{"formula": "TaC0.85 (disordered, 4f5/2, for Ta)", "source": "experimental", "core-level binding energy [eV]": 25.17}
{"formula": "NiO (2p1/2, main peak, lower component, for Ni)", "source": "experimental", "core-level binding energy [eV]": 872}
{"formula": "CuO (film, 2p1/2, layer on TiO2 nanorods annealed at 400 C, for Cu)", "source": "experimental", "core-level binding energy [eV]": 953.3}
{"formula": "CrBr3 (2p3/2, for Cr)", "source": "experimental", "core-level binding energy [eV]": 576.2}
{"formula": "Ca3(VO4)2 (powder, V 2p1/2, for V)", "source": "experimental", "core-level binding energy [eV]": 524.4}
{"formula": "Mg (2p3/2, for Mg)", "source": "experimental", "core-level binding energy [eV]": 49.79}
{"formula": "Nd (3s, for Nd)", "source": "experimental", "core-level binding energy [eV]": 1575}
{"formula": "MgO (O 1s, for O)", "source": "experimental", "core-level binding energy [eV]": 532.1}
{"formula": "NdCoO3 (2p1/2, Co3+, for Co)", "source": "experimental", "core-level binding energy [eV]": 795.5}
{"formula": "SiC (C 1s, for C)", "source": "experimental", "core-level binding energy [eV]": 283.4}
{"formula": "YMnO3 (hexagonal, 1s, C 1s at 284.8 eV, for O)", "source": "experimental", "core-level binding energy [eV]": 529.5}
{"formula": "Mn3N2 (I4/mmm, polycrystal, Mn 2p1/2, for Mn)", "source": "experimental", "core-level binding energy [eV]": 652.23}